Experimental results

composition, source, linear thermal expansion coefficient [10⁻⁶/K]
HfO2, lab-measured, 6
Mo (293 to 1273 K), lab-measured, 6.1
Hf (293 to 473 K), lab-measured, 6.4
"V1.94Cr0.06O3 (V2O3 doped with 3 at% Cr, along c)", lab-measured, 4
"InAs (F-43m, 300 K)", lab-measured, 5.2
"Pb (linear, one third of volume coefficient, 300 K)", lab-measured, 28.8
TaC (773 K), lab-measured, 6.6
RbH2PO4 (along c), lab-measured, 42.5
S (293 K), lab-measured, 70
ZrC (2273 K), lab-measured, 8.2
"NaCl (Fm-3m, NaCl type, 300 K)", lab-measured, 40.5
"RbH2PO4 (KDP type, mean over the temperature range investigated, along c)", lab-measured, 52
"ZrC (mean coefficient, 298 to 1273 K)", lab-measured, 6.9
"UO2 (Fm-3m, fluorite, 673 to 1073 K)", lab-measured, 10.8
Be (294 to 589 K), lab-measured, 14.4
Si (12 K), lab-measured, 0.0015
Cu (110 to 293 K), lab-measured, 16
"SiO2 (polycrystal, quartz, 150 K)", lab-measured, 7.8
"Pt0.892Rh0.108 (6 wt% Rh, 293 to 873 K)", lab-measured, 9.1
"Pu (P21/m, polycrystal, α, simple monoclinic, 200 K)", lab-measured, 41
InSb (100 K), lab-measured, 2.6
Li (298 K), lab-measured, 46.37
"Na (recommended values, 293 K)", lab-measured, 71
"Cu (polycrystal, electrodeposited, fluoborate bath, 293 to 673 K)", lab-measured, 17.6